Laboratory data

Co75P25 (amorphous, 4.2 K) | measured | spin-wave stiffness 138 meV Å²
Fe0.598Ni0.402 | measured | spin-wave stiffness 131.7 meV Å²
Co (hcp) | measured | spin-wave stiffness 510 meV Å²
Fe (α) | measured | spin-wave stiffness 266 meV Å²
Fe (Im-3m, film, bcc, 290 K) | measured | spin-wave stiffness 284 meV Å²
Fe0.05Ni0.95 (293 K) | measured | spin-wave stiffness 365 meV Å²
Ni3Fe | measured | spin-wave stiffness 300 meV Å²
Co (hcp, D0, low-temperature limit) | measured | spin-wave stiffness 580 meV Å²
Fe3Sn2 (extrapolated to 0 K with Dyson T^5/2 fit) | measured | spin-wave stiffness 231 meV Å²
La(Fe0.80Al0.20)13 (amorphous, from T^3/2 law in 10 kOe, 4.2 K) | measured | spin-wave stiffness 60 meV Å²
Fe80B20 (amorphous, film, 290 K) | measured | spin-wave stiffness 170 meV Å²